[experimental] C (amorphous, 273.2 K): thermal conductivity = 1.4 W/(m K)
[experimental] AlN (ceramic, substrate, 300 K): thermal conductivity = 170 W/(m K)
[experimental] Zr (673 K): thermal conductivity = 21 W/(m K)
[experimental] Sn (273 to 303 K): thermal conductivity = 63.2 W/(m K)
[experimental] Ag (purest, 173 K): thermal conductivity = 419 W/(m K)
[experimental] Ag6.5Sb6.5Ge37Te50 (300 K): thermal conductivity = 1.6 W/(m K)
[experimental] S (polycrystal, 200 K): thermal conductivity = 0.36 W/(m K)
[experimental] Te (highest-purity specimen, 500 K): thermal conductivity = 3 W/(m K)
[experimental] CsI: thermal conductivity = 1 W/(m K)
[experimental] KGd(WO4)2 (wolframite type, along b): thermal conductivity = 3.8 W/(m K)
[experimental] Pt (273 to 473 K): thermal conductivity = 66.9 W/(m K)
[experimental] Si (bulk substrate, 298 K): thermal conductivity = 150 W/(m K)
[experimental] Pt0.899Ir0.101 (approximate value, 373 K): thermal conductivity = 31.4 W/(m K)
[experimental] Bi2Te3 (lattice part, in the basal plane, 300 K): thermal conductivity = 1.5 W/(m K)
[experimental] AgCl (300 K): thermal conductivity = 1.19 W/(m K)
[experimental] Nb (mean over 0-100 C, 273 to 373 K): thermal conductivity = 54.1 W/(m K)
[experimental] SnO2 (ceramic, 98% SnO2, bulk density 6.62 g/cm3, 366 K): thermal conductivity = 26 W/(m K)
[experimental] GaSb (zincblende, 298 K): thermal conductivity = 35 W/(m K)
[experimental] MgO (approximate value): thermal conductivity = 36 W/(m K)
[experimental] C (film, graphite, polyimide-derived film graphitized at 3000 C, about 25 um thick, bulk density about 2.0 g/cm3, in the basal plane, 298 K): thermal conductivity = 994 W/(m K)
[experimental] Ag (373 K): thermal conductivity = 422 W/(m K)
[experimental] Be (polycrystal, commercially pure grade, up to 1.5% BeO): thermal conductivity = 216 W/(m K)
[experimental] Cu26V2Sn6S32 (lattice part): thermal conductivity = 0.4 W/(m K)
[experimental] Fe (298 K): thermal conductivity = 79 W/(m K)
[experimental] Fe (973 K): thermal conductivity = 33.9 W/(m K)
[experimental] Sn0.85Mn0.15Te (lattice part, approximate, lowest value over the measured temperature range): thermal conductivity = 0.8 W/(m K)
[experimental] CaCO3 (along c, 273 K): thermal conductivity = 5.52 W/(m K)
[experimental] Ga2O3 (β, EFG-grown, along [010]): thermal conductivity = 29.21 W/(m K)
[experimental] MgF2 (polycrystal, hot-pressed, 381 K): thermal conductivity = 12.98 W/(m K)
[experimental] Al2O3 (ceramic, 100% dense, 373 K): thermal conductivity = 29 W/(m K)
[experimental] Ni (99.2% pure, 273.15 K): thermal conductivity = 67.454 W/(m K)
[experimental] Pt0.44Rh0.56 (1000 K): thermal conductivity = 69 W/(m K)